Q: What zone-centre LO phonon has been measured for GaSb (approximate, from replica spacing, 2 K)?
A: 30 meV.

Q: What zone-centre LO phonon has been measured for ZnO (replica spacing in Li-diffused sample, 4.2 K)?
A: 72 meV.

Q: What zone-centre LO phonon has been measured for ZnS?
A: 43.6 meV.

Q: What zone-centre LO phonon has been measured for GaN (low temperature, from luminescence)?
A: 92 meV.

Q: What zone-centre LO phonon has been measured for GaAs?
A: 37 meV.

Q: What zone-centre LO phonon has been measured for ZnSe (P63mc, wurtzite, 4 K)?
A: 31.8 meV.

Q: What zone-centre LO phonon has been measured for ZnSe (F-43m, zincblende, 4 K)?
A: 31.4 meV.

Q: What zone-centre LO phonon has been measured for Ga0.7In0.3Sb (polycrystal, 300 K)?
A: 28.5 meV.

Task: give the experimental result for AlN (P63mc, wurtzite, E1 (Γ5)).
Answer: zone-centre LO phonon 113.6 meV

Task: give the experimental result for GaAs (F-43m, zincblende).
Answer: zone-centre LO phonon 36.7 meV

Q: What zone-centre LO phonon has been measured for GaP (O-doped, low temperature)?
A: 49.8 meV.

Q: What zone-centre LO phonon has been measured for GaN?
A: 92 meV.